Experiment gives Ta0.75V0.25 (Im-3m, A2) a superconducting temperature of 2.65 K.
Experiment gives ErRh4B4 (re-entrant, returns to normal state at 0.9 K) a superconducting temperature of 8.7 K.
Experiments find that LaFeAsO0.85F0.15 (P4/nmm, polycrystal) has a superconducting temperature of 26 K.
Experiment gives LuC2 a superconducting temperature of 3.33 K.
Experiment gives HgBa2Ca2Cu3O8 (Hg-1223, maximum, at optimal oxygen content) a superconducting temperature of 135 K.
Experiments find that KHgC8 (stage 2) has a superconducting temperature of 1.93 K.
Experiment gives Nb3Sn (Pm-3n, A15, approximate, wire made by tin infiltration of sintered Nb) a superconducting temperature of 18 K.
Experiments find that Y2Ba4Cu7O15 (Y247) has a superconducting temperature of 88 K.